Laboratory data

composition, source, density [g/cm³]
CaBPO5 (trigonal), experimental, 3.15
Al2O3 (γ), experimental, 3.423
"CaCO3 (R-3c, calcite, specific gravity, calculated from cell)", experimental, 2.711
"FeS2 (marcasite, approximate, natural mineral)", experimental, 4.9
"CsErSiS4 (orthorhombic, from X-ray cell)", experimental, 4.085
"Rh3Ge4 (I-42d, tetragonal)", experimental, 8.5
"NaAlSi2O6 (jadeite, specific gravity of mineral)", experimental, 3.4
"Na4Li5(BO3)3 (C2/c, X-ray density)", experimental, 2.397
BaPbO3 (perovskite type), experimental, 8.352
"U3Si (I4/mcm, D0c type)", experimental, 15.3
Na6ClF(SO4)2 (sulfohalite), experimental, 2.5
AgNO2 (293 K), experimental, 4.45
"Ba6Dy2Al4O15 (monoclinic, X-ray density)", experimental, 5.742
Y2O3 (theoretical (fully dense) density), experimental, 5.033
"YB4 (P4/mbm, UB4 type, grown in Al flux)", experimental, 4.29
ZrV2H4.8, experimental, 5.42
"TlCl2 (I41/a, scheelite type)", experimental, 4.64
"Th3N4 (R-3m, powder, Al4C3 type, X-ray density, 298 K)", experimental, 10.54
"As (grey, 293 K)", experimental, 5.78
InS (Pnnm), experimental, 5.18
Ca2(Mg4.6Al1.4)(Si2.5Al5.5)O20(OH)4 (xanthophyllite), experimental, 3.1
HgGa2S4 (I-4), experimental, 4.9
"SiO2 (quartz (trigonal), 298 K)", experimental, 2.6485
"Cu2Pb5(SO4)3(CO3)(OH)6 (caledonite, X-ray density from cell)", experimental, 5.68
Cu(NO3)2(H2O)6 (orthorhombic), experimental, 2.074
"AgPb4Sb4S10 (zoubekite, calculated from cell)", experimental, 5.15
"CsBiGeS4 (monoclinic, calculated from X-ray cell, 153 K)", experimental, 4.482
"MnCl2(H2O)4 (P21/c, monoclinic)", experimental, 2.01
PtCo (permanent magnet grade), experimental, 15.5
SiI4, experimental, 4.108
MgNH4AsO4(H2O)6 (Pmn21), experimental, 1.932
"KMn8O16 (C2/m, cryptomelane)", experimental, 4.3